Reported measurements

Q: What density has been measured for MnO (manganosite, cubic, specific gravity)?
A: 5.364 g/cm³.

Task: give the experimental result for AlN (P63mc, ceramic, wurtzite, hot-pressed at 1950 C, 100% dense).
Answer: density 3.26 g/cm³

Q: What density has been measured for Pd (Fm-3m, fcc, 293 K)?
A: 11.99 g/cm³.

Q: What density has been measured for Fe2SnS4 (tetragonal)?
A: 4.32 g/cm³.

Task: give the experimental result for HgNH2Cl (Pmm2, powder, X-ray density).
Answer: density 5.56 g/cm³

Q: What density has been measured for U3Ga5 (Cmcm, Pu3Pd5 type, nearly single-phase sample)?
A: 10.726 g/cm³.

Task: give the experimental result for KCr(SO4)2(H2O)12 (alum, 298 K).
Answer: density 1.83 g/cm³

Task: give the experimental result for Ca3Al2Si3O12 (garnet (grossular)).
Answer: density 3.595 g/cm³

Q: What density has been measured for FeI2 (P-3m1, C6)?
A: 5.315 g/cm³.

Q: What density has been measured for NiAsS?
A: 5.9 g/cm³.

Task: give the experimental result for Th7Rh3 (P63mc, D10_2).
Answer: density 11.5 g/cm³

Q: What density has been measured for U (α, calculated from lattice constants)?
A: 19.07 g/cm³.